When InN (hexagonal, unstrained) is measured, the unit cell is a = 3.55 Å. Researchers measured ErNiB4 (YCrB4 type, 298 K) and found that its unit cell is a = 5.79 Å. Researchers measured K3Fe10S14 (I4/mmm, bartonite) and found that its unit cell is a = 10.42 Å, c = 20.63 Å. Researchers measured Fe3O4 (Fd-3m, H1_1 (spinel), crystal I) and found that its unit cell is a = 8.4 Å. When RhSbO4 (P42/mnm, rutile) is measured, the unit cell is a = 4.6 Å, c = 3.1 Å. When YbHg2 (P-3m1, CeCd2 type) is measured, the unit cell is a = 4.9 Å, c = 3.53 Å. Researchers measured Gd2O3 (monoclinic) and found that its unit cell is a = 14.09 Å, b = 3.58 Å, c = 8.77 Å. Researchers measured Li2SO4 (Fm-3m, powder, high-temperature cubic, 908 K) and found that its unit cell is a = 7.07 Å. Researchers measured ErSi2 (P6/mmm, AlB2 type) and found that its unit cell is a = 3.79 Å, c = 4.08 Å. When B2O3 (hexagonal) is measured, the unit cell is a = 4.33 Å, c = 8.32 Å. When ThB4 (tetragonal) is measured, the unit cell is a = 7.26 Å, c = 4.11 Å. Researchers measured PbZrO3 (orthorhombic perovskite, 298 K) and found that its unit cell is b = 11.74 Å, c = 8.2 Å. When GeSe (orthorhombic) is measured, the unit cell is a = 4.4 Å, b = 10.82 Å, c = 3.85 Å. Researchers measured KMnF3 (orthorhombic, 95 K) and found that its unit cell is a = 5.88 Å, c = 8.38 Å. Researchers measured HfAl3 (I4/mmm, TiAl3 type, face-centred tetragonal cell) and found that its unit cell is a = 5.55 Å, c = 8.89 Å. When Mg0.25Mn1.75Ge0.125Sn0.875O4 (Fd-3m, spinel, mean Mn valence 2.13) is measured, the unit cell is a = 8.81 Å. Researchers measured GaAs (film, low-temperature MBE, 0.35% As antisites) and found that its unit cell is a = 5.66 Å. When Cu5.5SiFe4Sn12S32 (Fd-3m, cation-deficient spinel) is measured, the unit cell is a = 10.33 Å. Researchers measured Pb10(OH)6O(CO3)6 (plumbonacrite, hexagonal) and found that its unit cell is a = 9.08 Å, c = 24.96 Å. Researchers measured Np (orthorhombic, 298 K) and found that its unit cell is a = 6.66 Å, b = 4.72 Å, c = 4.89 Å. When SrHI (P4/nmm, PbFCl type) is measured, the unit cell is a = 4.36 Å, c = 8.43 Å. When Ca2.55Mg0.45(PO4)2 (β-TCP, Mg content approximate, about 15% of cations) is measured, the unit cell is a = 10.31 Å, c = 37.3 Å. Researchers measured TiO2 (P42/mnm, rutile) and found that its unit cell is a = 4.59 Å, c = 2.95 Å. When CdEr4S7 (monoclinic) is measured, the unit cell is a = 12.58 Å, b = 3.8 Å, c = 11.34 Å. Researchers measured NaCuSO4F (monoclinic) and found that its unit cell is a = 6.82 Å, b = 8.52 Å, c = 6.88 Å. Researchers measured Bi2Sr2CuO6 (Bi2201) and found that its unit cell is a = 5.36 Å, b = 5.37 Å, c = 24.37 Å. Researchers measured Rb2NaCrF6 (Fm-3m, cubic elpasolite) and found that its unit cell is a = 8.42 Å. When YbFeMgO4 (R-3m, (1,1)-type) is measured, the unit cell is c = 25.16 Å. When Ba2N (R-3m, 293 K) is measured, the unit cell is a = 4.03 Å, c = 22.43 Å. Researchers measured MnAs (NiAs type) and found that its unit cell is a = 3.72 Å, c = 5.72 Å. Researchers measured HgSb4S8 (livingstonite, monoclinic cell) and found that its unit cell is b = 3.98 Å, c = 21.6 Å. When Ni3S4 (cF56) is measured, the unit cell is a = 9.47 Å.